Fe (α) | experimental | saturation magnetisation 2.13 T